compound	density (measured) [g/cm³]
CaTiO3 (Pnma, orthorhombic perovskite, from X-ray cell)	4.03
U (β, 973 K)	18.139